Laboratory data

| compound | unit cell, measured |
|---|---|
| CeNi5 (P6/mmm, CaCu5 type) | a = 4.882 Å, c = 4.004 Å |
| UO3 (orthorhombic) | a = 13.01 Å, c = 7.51 Å |
| Ca2AlMnO5 | a = 5.465 Å, b = 14.9 Å, c = 5.24 Å |
| RbFeF3 (Pm-3m, powder, cubic perovskite, 298 K) | a = 4.174 Å |
| TiOCl (orthorhombic) | a = 3.79 Å, b = 3.38 Å, c = 8.03 Å |
| InAlCoO4 (R-3m, (1,1)-type) | c = 25.74 Å |
| Cd5(OH)8(NO3)2(H2O)2 (powder) | a = 18.931 Å, b = 6.858 Å, c = 5.931 Å |
| PbMoO4 (I41/a, tetragonal) | a = 5.43 Å, c = 12.1 Å |